composition	unit cell (experimental)
PrMnO3.017 (powder, 298 K)	a = 5.45 Å, b = 5.81 Å, c = 7.58 Å
Fe72.5Ga27.5 (Pm-3m, L12)	a = 3.67 Å
HfC0.96 (prepared from oxide, possibly impure)	a = 4.62 Å
Cu21Zn79 (ε, 293 K)	a = 2.74 Å, c = 4.27 Å
Nd2Ni7P4	a = 3.76 Å, b = 9.24 Å, c = 10.41 Å
S (face-centred orthorhombic, 298 K)	a = 10.46 Å, b = 12.87 Å, c = 24.49 Å
Na2O2	a = 6.21 Å, b = 6.21 Å, c = 4.47 Å
SiO2 (α-tridymite)	a = 9.91 Å, b = 17.18 Å, c = 81.78 Å
CaTiSiO5 (sphene)	a = 6.56 Å, b = 8.72 Å, c = 7.44 Å
Ni6AlTa (P63/mmc, polycrystal, hexagonal D0_24, phase within multiphase Ni-Al-Ta alloy, composition near nominal)	a = 5.12 Å
NiTe2 (P-3m1, CdI2 type (C6))	a = 3.86 Å, c = 5.3 Å
Cs2Ca(B4O5(OH)4)2(H2O)8	a = 11.52 Å, b = 12.86 Å, c = 16.8 Å
Ag8SnSe6 (cubic, 473 K)	a = 11.12 Å
Cu0.974Cd0.026 (Fm-3m, A1 (fcc), solubility limit)	a = 3.63 Å
CdSe (hexagonal)	a = 4.3 Å, c = 7.02 Å
Rb (Im-3m, bcc, equilibrium value at absolute zero)	a = 5.62 Å
Fe3C (orthorhombic, 298 K)	a = 4.54 Å, b = 5.09 Å, c = 6.74 Å
Tl2MnF5(H2O) (orthorhombic, 298 K)	a = 9.69 Å, b = 8 Å, c = 8.34 Å
Hg0.8Tl0.2Ba2Ca2Cu3O8 (ceramic, Hg-1223, tetragonal, nominal composition, excess oxygen, minor impurity phases)	a = 3.85 Å, c = 15.77 Å
Ca3SiO5 (M3, alite, monoclinic superstructure cell)	a = 33.08 Å, b = 7.03 Å, c = 18.5 Å
Yb2S3 (orthorhombic)	a = 6.78 Å, b = 9.95 Å, c = 3.61 Å
Zr (P63/mmc, hcp)	a = 3.22 Å, c = 5.12 Å
TlPbPS4 (orthorhombic)	a = 12.1 Å, b = 6.58 Å, c = 8.81 Å
CuIr2S4 (Fd-3m, cuproiridisite)	a = 9.92 Å
Pb(Zr0.52Ti0.48)0.9625Fe0.05O3 (P4mm, powder, tetragonal, nominal composition, coexisting with rhombohedral phase, 298 K)	a = 4.03 Å, c = 4.06 Å
Ba(ClO3)2(H2O) (monoclinic)	a = 8.86 Å, b = 7.8 Å, c = 9.35 Å
K2TeF4O (orthorhombic)	a = 6.24 Å, b = 13.83 Å, c = 6.46 Å
InSe (ε-2H, undoped, melt-grown)	c = 16.7 Å
WSi2 (tetragonal)	a = 3.22 Å, c = 7.9 Å
Nb4Si (hexagonal, ε-Fe3N type)	a = 3.59 Å, c = 4.46 Å
Li5TiAs3 (cubic, disordered fluorite-related)	a = 6.14 Å
Ca1.4Na0.6P0.6Si0.4O4 (P63/mmc, α)	a = 5.39 Å, c = 7.13 Å